Values from experiment

- MnTe (P63/mmc, α, NiAs type, approximate): Néel temperature (lab-measured) 310 K
- CrCl3 (bulk): Néel temperature (lab-measured) 14.1 K